Reported measurements

Experiments find that Al4C3 (9R) has a unit cell of a = 3.33 Å, c = 24.89 Å. Experiments find that Mn3(PO4)2(H2O)4 (metaswitzerite) has a unit cell of a = 8.5 Å, b = 13.17 Å, c = 17.21 Å. Experiments find that Na2AlSi3O8(OH) (ussingite) has a unit cell of a = 7.26 Å, b = 7.69 Å, c = 8.68 Å. Experiment gives TaS3 (monoclinic) a unit cell of a = 9.55 Å, b = 3.35 Å, c = 14.93 Å.